Values from experiment

compound, source, unit cell
Ca2P2O7 (α), experimental, "a = 12.66 Å, b = 8.542 Å, c = 5.315 Å"
"NdBe13 (Fm-3c, NaZn13 type)", experimental, a = 10.356 Å
LiMnSO4F (triplite), experimental, "b = 6.416 Å, c = 10.039 Å"
"Tl2CaBa2Cu2O8 (I4/mmm, pseudo-tetragonal cell)", experimental, a = 3.9 Å
"PbTi4 (P63/mmc, Ni3Sn type)", experimental, "a = 5.97 Å, c = 4.84 Å"
BaB2O4 (α), experimental, "a = 7.235 Å, c = 39.192 Å"
"SO3 (γ (ice-like, S3O9 trimer), 263 K)", experimental, "a = 12.3 Å, b = 10.7 Å, c = 5.3 Å"
"CsGaSe2 (CsGaSe2-II (low temperature), KInS2 type)", experimental, "a = 11.046 Å, b = 11.051 Å, c = 16.827 Å"
"FeTa2O6 (P42/mnm, tapiolite)", experimental, "a = 4.75 Å, c = 9.26 Å"
RbUO3 (cubic perovskite), experimental, a = 4.323 Å
"Zn17Sc3 (1/1 approximant, Tsai-type)", experimental, a = 13.843 Å
"Li0.12Na0.88Ta0.05Nb0.95O3 (ceramic, orthorhombic Pbnm, hyper-hardened (rapidly quenched), coexisting with R3c phase)", experimental, "a = 5.497 Å, b = 5.563 Å, c = 7.751 Å"
YFeO3 (orthorhombic), experimental, "a = 5.28 Å, b = 5.592 Å, c = 7.602 Å"
"GaSb (F-43m, zincblende)", experimental, a = 6.13 Å
"CuFeO2 (powder, delafossite, microwave fired)", experimental, a = 3.002 Å
"Mg2Ba (P63/mmc, C14)", experimental, "a = 6.65 Å, c = 10.68 Å"
Gd4Ni3Cu (FeB type), experimental, "a = 7.033 Å, c = 5.41 Å"
"SbTeI (orthorhombic, 298 K)", experimental, b = 10.8 Å
Na2In2SiS6 (monoclinic), experimental, b = 7.786 Å
Al6Si2O13 (mullite), experimental, "a = 7.585 Å, b = 7.682 Å, c = 2.886 Å"
"Ti0.999874O0.000126 (P63/mmc, α (cph), dilute O solid solution, 294 K)", experimental, "a = 2.951 Å, c = 4.683 Å"
Li4GeS4 (orthorhombic), experimental, b = 7.77 Å
"W2Ga3 (hexagonal, synthesised at 77 kbar)", experimental, "a = 3.006 Å, c = 4.738 Å"
"CrSBr (FeOCl type, 293 K)", experimental, "a = 4.767 Å, b = 3.506 Å, c = 7.965 Å"
Gd2S3 (α), experimental, "b = 15.3 Å, c = 3.93 Å"
"Bi2Sr2Ca2Cu3O10 (high-Tc phase, tetragonal, Pb-doped, nominal cation composition, 298 K)", experimental, "a = 3.82 Å, c = 37.22 Å"
Zn4(BO2)6S (sodalite type), experimental, a = 7.64 Å
"NaTiF4 (α, orthorhombic, 298 K)", experimental, "a = 4.976 Å, b = 5.755 Å, c = 11.07 Å"
"ZrCr2 (Fd-3m, MgCu2 type)", experimental, a = 7.193 Å
"Bi2CaNb2O9 (Aurivillius m=2, 298 K)", experimental, "a = 5.483 Å, b = 5.442 Å, c = 24.898 Å"
"Ni3Sn4 (powder, Ni3Sn4 type)", experimental, c = 5.214 Å
"NaTiS2 (R-3m, powder, α-NaFeO2 type)", experimental, c = 20.58 Å